Measured properties

compound, source, static permittivity
"BaCl2 (at 60 MHz, 298 K)", experimental, 11.4
"ZnO (P63mc, wurtzite, constant strain, along a)", experimental, 8.16
"BaTi4O9 (ceramic, microwave, polymer precursor route, sintered 1250 C)", experimental, 35.6
"LiNbO3 (R3c, unclamped, congruent composition, along c, 298 K)", experimental, 29.1